Measured properties

## FeGe (P6/mmm, hexagonal B35 (CoSn type), for Fe, 20 K)
Measured results
hyperfine field: 151 kOe

## Fe2O3 (hematite, for Fe, 298 K)
Measured results
hyperfine field: 523 kOe

## FeBr2 (for Fe, 4.2 K)
Measured results
hyperfine field: 28.4 kOe

## La2CuO4 (orthorhombic, La site, approximate, component along ordered spin axis, for La)
Measured results
hyperfine field: 1 kOe

## Fe16N2 (α'', one of three Fe subspectra, for Fe)
Measured results
hyperfine field: 407 kOe

## Fe3(PO4)2(H2O)8 (field along local z axis, for Fe)
Measured results
hyperfine field: 135 kOe

## Fe (Fm-3m, γ (fcc), low temperature, antiferromagnetic state, stabilised by Cu, for Fe)
Measured results
hyperfine field: 18 kOe

## Fe0.99Au0.01 (dilute Au impurity in iron, for Au)
Measured results
hyperfine field: 1280 kOe

## Fe (dilute Co impurity in Fe host, field negative, for Co)
Measured results
hyperfine field: 300 kOe

## La0.6Sr0.4FeO3 (R-3c, rhombohedral, Fe5+ sextet, N2-quenched, oxygen vacancy 0.023, for Fe, 130 K)
Measured results
hyperfine field: 264.2 kOe

## Co (bulk, at dilute 57Fe probe atoms in Co, for Fe, 4.2 K)
Measured results
hyperfine field: 330 kOe

## BaZnFe6O11 (R-3m, Y-type hexagonal ferrite, for Fe, 86 K)
Measured results
hyperfine field: 485 kOe

## Mn2Sn (for Sn, 0 K)
Measured results
hyperfine field: 200 kOe

## Fe2.75Cr0.25O4 (Fd-3m, spinel, octahedral Fe2.5+, for Fe, 298 K)
Measured results
hyperfine field: 445 kOe

## KFe11O17 (polycrystal, higher-field sextet of two, site not assigned, for Fe, 298 K)
Measured results
hyperfine field: 490 kOe

## Fe74Cr6B20 (amorphous, mean of field distribution, for Fe, 80 K)
Measured results
hyperfine field: 225 kOe

## NpFe2 (polycrystal, Laves phase, Np site, for Np)
Measured results
hyperfine field: 1670 kOe

## Ni0.9941Co0.0059 (powder, for Co, 298 K)
Measured results
hyperfine field: 111 kOe

## Fe (electrochemically reduced particles on carbon electrode in 4 M KOH, for Fe)
Measured results
hyperfine field: 330 kOe

## Fe3O4 (powder, magnetite, spinel, B site, prepared from ferrous sulfate, for Fe)
Measured results
hyperfine field: 457 kOe

## Fe3P (highest-field of three Fe sites, for Fe, 90 K)
Measured results
hyperfine field: 295 kOe

## SrFe2Cr10O19 (4f1 site, approximate, for Fe, 77 K)
Measured results
hyperfine field: 440 kOe

## Yb3Fe5O12 (garnet, tetrahedral site, for Fe, 303 K)
Measured results
hyperfine field: 385 kOe

## Ag5Fe3F14 (2(a) site, for Fe, 4.2 K)
Measured results
hyperfine field: 547 kOe

## Sm2Fe17N2.6 (6c site, for Fe, 85 K)
Measured results
hyperfine field: 413 kOe

## Fe80Co20 (bcc, crystalline phase in crystallized Metglas 2605 CO, about 20% Co, for Fe, 4.2 K)
Measured results
hyperfine field: 371 kOe

## Zn0.5Ni0.5Fe2O4 (Fd-3m, ceramic, spinel, tetrahedral A site, for Fe, 79 K)
Measured results
hyperfine field: 484 kOe

## Eu (saturation value, for Eu)
Measured results
hyperfine field: 265 kOe

## HgCr2Se4 (Fd-3m, polycrystal, spinel, isotropic part, for Hg, 4.2 K)
Measured results
hyperfine field: 446 kOe

## Y2Fe17 (P63/mmc, Th2Ni17 type, weighted average over sites, for Fe, 85 K)
Measured results
hyperfine field: 297 kOe

## CoO (at Fe2+ probe ions, for Fe, 78 K)
Measured results
hyperfine field: 180 kOe

## Fe2(SO4)3 (monoclinic, Fe(2) site, for Fe, 27.9 K)
Measured results
hyperfine field: 226 kOe